| composition | ferroelectric Curie temperature [K], experimental |
|---|---|
| Bi4Ti3O12 (bismuth layer structure) | 948 |
| Ba0.7Sr0.3TiO3 (ceramic, cubic-tetragonal transition, on heating) | 306.62 |
| Ba2.14Li0.71Nb1.25Ta3.75O15 (tungsten bronze) | 209 |
| PbFe0.5Ta0.5O3 (perovskite) | 233 |
| K3Li2Nb5O15 | 693 |
| KNO3 | 397 |
| Pb0.95Ge0.05Te (from soft-mode frequency, cubic to rhombohedral) | 130 |
| NaH3(SeO3)2 (transition to ferroelectric beta phase) | 194 |
| Pb0.9Ge0.1Te | 200 |
| BiFeO3 (R3c, approximate, bulk) | 1100 |
| Pb2Bi4Ti5O18 (bismuth layer structure) | 583 |
| Bi2WO6 (layered structure) | 1223 |